compound & method & Vickers hardness [kgf/mm²] \\
\hline
RbBr (undoped) & experiment & 8.1 \\
W0.16NbMoTa (Im-3m, polycrystal, bcc, laser-deposited, as-built, porous sample, 298 K) & experiment & 476 \\